Experimental results

[lab-measured] Ni2SiO4 (Pnma, olivine, 298 K): density = 4.933 g/cm³
[lab-measured] MoO2: density = 6.534 g/cm³